Measurements on In2CdS4 (Fd-3m, spinel, for In-S) yield a bond length of 2.6 Å.

By experiment, one obtains for Os (to 6 neighbours in adjacent layers, for Os-Os, 298 K) a bond length of 2.675 Å.

Measurements on CdO (Fm-3m, NaCl type (B1), for Cd-O) yield a bond length of 2.348 Å.

By experiment, one obtains for Ba0.27Sr0.75Nb2O5.78 (P4bm, tetragonal tungsten bronze, shortest Sr-O(2) distance, Sr-only site, for Sr-O, 298 K) a bond length of 2.547 Å.

By experiment, one obtains for GaAs (ZnS type, for Ga-As) a bond length of 2.448 Å.

By experiment, one obtains for CsMnCl3(H2O)2 (Pcca, Cl(1) site, for Mn-Cl) a bond length of 2.57 Å.

By experiment, one obtains for Ag3AuTe2 (petzite, shortest distance, for Ag-Te) a bond length of 2.9 Å.

By experiment, one obtains for Ca (Im-3m, bcc (A2), high-temperature phase, above 720 K, for Ca-Ca) a bond length of 3.88 Å.

By experiment, one obtains for CuSO4 (equatorial Cu-O in elongated CuO6 octahedron, for Cu-O) a bond length of 1.95 Å.

By experiment, one obtains for FeS (P4/nmm, mackinawite, for Fe-S, 298 K) a bond length of 2.24 Å.

Measurements on Ni (for Ni-Ni) yield a bond length of 2.487 Å.

Measurements on PtCl4(SCl2)2 (P21/c, for S-Cl) yield a bond length of 1.99 Å.

Measurements on Nd2O3 (Ia-3, Tl2O3 type, for Nd-O) yield a bond length of 2.34 Å.

By experiment, one obtains for Al3Zr4 (Al3Zr4 type (hP7), for Zr-Al) a bond length of 3.03 Å.

Measurements on TbB6 (Pm-3m, CaB6 type, for Tb-B) yield a bond length of 3.021 Å.

Measurements on MnP4 (C2/c, 8L monoclinic, average of the six M-P bonds, for Mn-P) yield a bond length of 2.282 Å.

By experiment, one obtains for HoAgSn (P63mc, GaGeLi type, for Ho-Sn) a bond length of 3.259 Å.

By experiment, one obtains for MnZrF6(H2O)5 (average Zr-F, eight-coordinate Zr, for Zr-F) a bond length of 2.12 Å.

Measurements on CsCl (for Cs-Cl) yield a bond length of 3.566 Å.

By experiment, one obtains for H3PO4 (P21/c, monoclinic, to O(II), for P-O, 298 K) a bond length of 1.577 Å.

By experiment, one obtains for LiReO4(H2O)1.5 (for Re-O) a bond length of 1.72 Å.

Measurements on Hg3(AsF6)2 (terminal Hg to F of AsF6 anion, for Hg-F) yield a bond length of 2.38 Å.

Measurements on Rb2O (for Rb-O) yield a bond length of 2.92 Å.

By experiment, one obtains for GdCo2Si2 (I4/mmm, ThCr2Si2 type, for Co-Si) a bond length of 2.294 Å.

Measurements on TaS3 (P21/m, monoclinic, Ta II-S(6), triangular base, for Ta-S) yield a bond length of 2.522 Å.

By experiment, one obtains for Tl5Ti8Nb18Cl53O12 (mean, inner O ligand, for Nb-O) a bond length of 2.012 Å.

Measurements on Eu2SiO4 (P21/c, α, monoclinic P21/c, average over 10-coordinate Eu2 site, for Eu-O) yield a bond length of 2.86 Å.

Measurements on Pr2Mn17C1.77 (Pr2Mn17C3-x type, average distance, for Mn-C) yield a bond length of 1.94 Å.

Measurements on Zr80Pt20 (icosahedral quasicrystal, for Pt-Pt) yield a bond length of 3.28 Å.

Measurements on Co(NH3)5(SCN)Cl2 (S-bonded thiocyanate isomer, for Co-S) yield a bond length of 2.272 Å.

Measurements on Ti2O3 (R-3c, corundum, shortest Ti-Ti pair, across shared octahedral face, for Ti-Ti, along c, 296 K) yield a bond length of 2.58 Å.

By experiment, one obtains for Cs2Pt(CN)4Cl0.30 (tetragonal, for Pt-Pt) a bond length of 2.86 Å.